K4Y2(SO4)5 (congruent) by measurement -> melting point 1060 °C
SeO2 (above the 1 atm sublimation temperature) by measurement -> melting point 340 °C